{"formula": "KHSO4 (Pbca, mercallite, measured specific gravity)", "source": "measured", "density [g/cm³]": 2.3}
{"formula": "Na4Al3Si3O12Cl (P-43n, sodalite)", "source": "measured", "density [g/cm³]": 2.2}
{"formula": "CsZnHoSe3 (orthorhombic, calculated from lattice parameters, 153 K)", "source": "measured", "density [g/cm³]": 5.6}
{"formula": "Nb0.755Sn0.245 (300 K)", "source": "measured", "density [g/cm³]": 8.9}
{"formula": "HfB2 (P6/mmm, AlB2 type)", "source": "measured", "density [g/cm³]": 11}
{"formula": "TiS2 (P-3m1, C6, Ti1+xS2, x near 0, 298 K)", "source": "measured", "density [g/cm³]": 3.2}
{"formula": "Cr3S4", "source": "measured", "density [g/cm³]": 4.2}
{"formula": "Y (298 K)", "source": "measured", "density [g/cm³]": 4.5}
{"formula": "CaB2O4 (I)", "source": "measured", "density [g/cm³]": 2.7}
{"formula": "SrMg0.5Te0.5O3 (perovskite, from unit-cell volume)", "source": "measured", "density [g/cm³]": 5.6}
{"formula": "B (crystalline boron)", "source": "measured", "density [g/cm³]": 2.3}
{"formula": "Ba0.99Eu0.01Al3Si4N9 (orthorhombic, calculated from lattice parameters)", "source": "measured", "density [g/cm³]": 3.8}